Laboratory data

Task: give the experimental result for Ge (purest material, drift, 300 K).
Answer: hole mobility 1900 cm²/(V s)

Q: What hole mobility has been measured for Si (1.3e+16 carriers per cm³, majority carriers, p-type Czochralski, compensated with B and P)?
A: 326 cm²/(V s).

Q: What hole mobility has been measured for Ga0.27In0.73P0.40As0.60 (F-43m, zincblende, acceptor concentration 1e17 cm-3, 300 K)?
A: 80 cm²/(V s).

Q: What hole mobility has been measured for PtSb2 (Pa-3, pyrite, Hall, 300 K)?
A: 830 cm²/(V s).

Q: What hole mobility has been measured for SnTe (300 K)?
A: 1200 cm²/(V s).

Task: give the experimental result for Pb0.8Sn0.2Te (3.7e+19 carriers per cm³, p-type, 7.0e-4 at.% Ag, Hall, 77 K).
Answer: hole mobility 954 cm²/(V s)

Q: What hole mobility has been measured for GaAs (F-43m, zincblende, acceptor density about 1e15 cm-3, 300 K)?
A: 400 cm²/(V s).

Task: give the experimental result for Cu2O (approximate value, 1273 K).
Answer: hole mobility 10 cm²/(V s)

Task: give the experimental result for Si (film, 3.7e+16 carriers per cm³, p-type, Ga-doped, LPE from In, cooled 0.5 C/min).
Answer: hole mobility 263 cm²/(V s)

Q: What hole mobility has been measured for InAs (majority carrier, lightly doped, 300 K)?
A: 450 cm²/(V s).

Q: What hole mobility has been measured for CuCrO2 (film, 4.1e+17 carriers per cm³, p-type, sol-gel)?
A: 15.4 cm²/(V s).

Task: give the experimental result for Si (film, p-type, acceptors 4.52e19 cm-3, LPCVD, in-plane, drift, 300 K).
Answer: hole mobility 50 cm²/(V s)

Q: What hole mobility has been measured for InP (undoped, low field)?
A: 150 cm²/(V s).

Task: give the experimental result for LaSe2 (film, 7.3e+18 carriers per cm³, p-type, selenized at 700 C, on sapphire, Hall).
Answer: hole mobility 0.337 cm²/(V s)

Q: What hole mobility has been measured for GaSb (F-43m, 1e+17 carriers per cm³, zincblende, 300 K)?
A: 880 cm²/(V s).

Q: What hole mobility has been measured for InP (pure material, approximate guide value, 300 K)?
A: 150 cm²/(V s).

Q: What hole mobility has been measured for CdS (highest value obtained, drift, 300 K)?
A: 50 cm²/(V s).

Q: What hole mobility has been measured for CoO (activated, 0.3 eV, drift, 1620 K)?
A: 0.4 cm²/(V s).

Task: give the experimental result for Si (doping 1e16 cm-3, 300 K).
Answer: hole mobility 410 cm²/(V s)

Task: give the experimental result for GaAs (pure material, 300 K).
Answer: hole mobility 400 cm²/(V s)

Task: give the experimental result for HgI2 (drift, 298 K).
Answer: hole mobility 6 cm²/(V s)

Task: give the experimental result for Si (Fd-3m, diamond, lattice (intrinsic) mobility, 300 K).
Answer: hole mobility 480 cm²/(V s)

Q: What hole mobility has been measured for AgSbTe2 (approximate)?
A: 15 cm²/(V s).

Task: give the experimental result for CuAlO2 (4e+15 carriers per cm³, delafossite, undoped bulk).
Answer: hole mobility 5.4 cm²/(V s)

Task: give the experimental result for AlSb (F-43m, 1e+17 carriers per cm³, zincblende, 77 K).
Answer: hole mobility 1800 cm²/(V s)

Q: What hole mobility has been measured for Mg2Sn (300 K)?
A: 150 cm²/(V s).

Q: What hole mobility has been measured for Bi2Te3 (2.4e+19 carriers per cm³, p-type, Sn-doped, 42 ppm Sn by weight, 298 K)?
A: 168 cm²/(V s).

Q: What hole mobility has been measured for AgSbS2 (Hall, 300 K)?
A: 0.24 cm²/(V s).

Q: What hole mobility has been measured for InAs (F-43m, zincblende, high purity, 300 K)?
A: 200 cm²/(V s).

Task: give the experimental result for SnSe (polycrystal, 4.3e+15 carriers per cm³, undoped, ball-milled 5 h, sintered 1 h, Hall).
Answer: hole mobility 4.76 cm²/(V s)

Q: What hole mobility has been measured for Sb2Te3 (film, 7.7e+19 carriers per cm³, stoichiometric thin film, Hall, 298 K)?
A: 11.7 cm²/(V s).

Q: What hole mobility has been measured for InSb (pure material, 300 K)?
A: 1250 cm²/(V s).